Laboratory data

Q: What density has been measured for Gd3Sc2Al3O12 (garnet, Cr-doped)?
A: 5.822 g/cm³.

Task: give the experimental result for Mg2Al4Si5O18 (cordierite).
Answer: density 2.57 g/cm³

Task: give the experimental result for In14Sn5S26 (monoclinic, high-temperature form, calculated from X-ray cell).
Answer: density 5.03 g/cm³

Task: give the experimental result for CuO (298 K).
Answer: density 6.35 g/cm³

Task: give the experimental result for Dy3(BO3)2F3 (C2/c, X-ray density, 293 K).
Answer: density 6.988 g/cm³

Q: What density has been measured for Pa (α, tetragonal, 298 K)?
A: 15.32 g/cm³.

Q: What density has been measured for BiCl3?
A: 4.76 g/cm³.

Task: give the experimental result for (NH4)2SiF6 (P-3m1, bararite, from unit cell).
Answer: density 2.144 g/cm³

Q: What density has been measured for Mo (293 K)?
A: 10.1 g/cm³.

Task: give the experimental result for Na3Sb (P63/mmc, Na3As type).
Answer: density 2.67 g/cm³

Q: What density has been measured for MgAl2O4 (298 K)?
A: 3.582 g/cm³.

Q: What density has been measured for NpO2F2 (hexagonal)?
A: 6.4 g/cm³.

Task: give the experimental result for NdN.
Answer: density 7.693 g/cm³

Task: give the experimental result for CrCl3(H2O)6 (298 K).
Answer: density 1.835 g/cm³

Task: give the experimental result for YCl3 (C2/m, monoclinic).
Answer: density 2.67 g/cm³

Task: give the experimental result for Cu (Fm-3m, fcc, 293 K).
Answer: density 8.89 g/cm³

Q: What density has been measured for Fe (Im-3m, α (bcc), 1183 K)?
A: 7.57 g/cm³.

Q: What density has been measured for CoPt?
A: 15.5 g/cm³.

Task: give the experimental result for W5Si3 (I4/mcm, tetragonal).
Answer: density 14.5 g/cm³

Q: What density has been measured for Ga2S3 (β, 300 K)?
A: 3.63 g/cm³.

Q: What density has been measured for Tb3Fe5O12 (Ia-3d, garnet)?
A: 6.55 g/cm³.

Q: What density has been measured for Cr2O3 (R-3c, corundum, X-ray density, 298 K)?
A: 5.225 g/cm³.

Q: What density has been measured for Pb5(VO4)3Cl (vanadinite, specific gravity, natural mineral)?
A: 6.88 g/cm³.

Q: What density has been measured for CsI (Tl-activated)?
A: 4.5 g/cm³.

Q: What density has been measured for As (rhombohedral, 298 K)?
A: 5.75 g/cm³.

Q: What density has been measured for Cr23C6 (Fm-3m, D8_4)?
A: 7 g/cm³.

Task: give the experimental result for Si3N4 (P63/m, β).
Answer: density 3.187 g/cm³

Task: give the experimental result for Ag2SeO3 (298 K).
Answer: density 5.93 g/cm³

Q: What density has been measured for MnCO3 (rhodochrosite, printed as specific gravity)?
A: 3.7 g/cm³.

Task: give the experimental result for CaO (lime).
Answer: density 3.37 g/cm³

Task: give the experimental result for As2O3 (arsenolite (cubic), 323 K).
Answer: density 3.851 g/cm³

Q: What density has been measured for Sb2S3 (Pnma, stibnite, specific gravity of mineral)?
A: 4.6 g/cm³.